| formula | magnetic order, lab-measured |
|---|---|
| DyNi2B2C | antiferromagnetic |
| Cr (with long-period modulation of about 28 unit cells) | antiferromagnetic |